Reported measurements

Experiment gives Ni (protium, absence of trapping, for H) an activation energy of diffusion of 39.5 kJ/mol. Experiments find that Re (for C, 1503 to 2003 K) has an activation energy of diffusion of 222.1 kJ/mol. Experiment gives Al0.469Li0.531 (polycrystal, for Li, 300 to 419 K) an activation energy of diffusion of 8.4 kJ/mol. Experiment gives Si (for O) an activation energy of diffusion of 240.74 kJ/mol. Experiment gives Fe0.75Mn0.25 (chemical interdiffusion coefficient, for Mn, 1123 to 1573 K) an activation energy of diffusion of 248.7 kJ/mol. Experiment gives Pt (for Pt, 1233 to 1433 K) an activation energy of diffusion of 276.3 kJ/mol. Experiments find that Ag (second term of two-exponential fit, for Ag, 550 to 1228 K) has an activation energy of diffusion of 226.7 kJ/mol. Experiment gives Fe (Im-3m, α, bcc, paramagnetic range, for As) an activation energy of diffusion of 219.8 kJ/mol. Experiments find that Fe (γ (fcc), for N) has an activation energy of diffusion of 168 kJ/mol. Experiment gives Mo0.83Cr0.17 (for Cr, 1473 to 1623 K) an activation energy of diffusion of 305 kJ/mol. Experiments find that Ta (Im-3m, bcc, for O) has an activation energy of diffusion of 110.4 kJ/mol. Experiment gives Fe0.9891V0.0109 (polycrystal, γ, for Fe, 1373 to 1573 K) an activation energy of diffusion of 277.2 kJ/mol. Experiments find that Mg2SiO4 (forsterite, for O, along [010], 1548 to 1901 K) has an activation energy of diffusion of 364.4 kJ/mol. Experiments find that Fe (Im-3m, α (bcc), for Fe) has an activation energy of diffusion of 241 kJ/mol. Experiment gives Ca2Al2SiO7 (gehlenite, tracer, in CO2, for O, along c, 1273 to 1573 K) an activation energy of diffusion of 186 kJ/mol. Experiment gives Th (polycrystal, α, for U, 963 to 1150 K) an activation energy of diffusion of 332 kJ/mol. Experiments find that Cu (15-21 at.% Al, for Al, 770 to 1120 K) has an activation energy of diffusion of 164 kJ/mol. Experiments find that Ge (Fd-3m, diamond cubic, for Ge) has an activation energy of diffusion of 318 kJ/mol. Experiment gives Fe (bcc, for Fe) an activation energy of diffusion of 241 kJ/mol. Experiment gives Pb (polycrystal, for Pb, 479 to 596 K) an activation energy of diffusion of 109.1 kJ/mol. Experiments find that Fe (for Co, 1073 to 1172 K) has an activation energy of diffusion of 234 kJ/mol. Experiment gives Ni (above 631 K, for H) an activation energy of diffusion of 39.3 kJ/mol. Experiments find that Ti (β, low-temperature term of two-exponential fit, for V, 1200 to 1820 K) has an activation energy of diffusion of 146 kJ/mol. Experiments find that Au (fcc, monovacancy term of two-exponential fit, for Au) has an activation energy of diffusion of 170 kJ/mol.